Values from experiment

compound, source, unit cell
"YbFI (P4/nmm, PbFCl type)", experimental, "a = 4.05 Å, c = 9 Å"
"MgB2 (powder, 298 K)", experimental, "a = 3.09 Å, c = 3.52 Å"